Experimental results

| compound | thermal conductivity [W/(cm K)], experimental |
|---|---|
| Pt (high-purity, 600 K) | 0.732 |
| W (500 K) | 1.49 |
| Al2O3 (R-3c, ceramic, corundum, sintered) | 0.19 |
| Ta (500 K) | 0.58 |
| InAs (F-43m, zincblende, 300 K) | 0.3 |
| Gd (298 K) | 0.11 |
| AlAs | 0.91 |
| Si (film, polycrystalline film (polysilicon)) | 0.34 |